## Cu (liquid metal, 200 K above melting, no ultrasound, with Pb)
Experimental results
work of adhesion: 0.788 J/m²

## Al2O3 ((0001) face, liquid metal, with Zr)
Experimental results
work of adhesion: 2.32 J/m²

## SiC (liquid metal, reactive, after 1 s contact, with Ni, 1733 K)
Experimental results
work of adhesion: 2.5 J/m²

## C ((111) face, diamond, liquid metal, polished face, roughness Ra 0.010 um, with Sn, 1373 K)
Experimental results
work of adhesion: 0.172 J/m²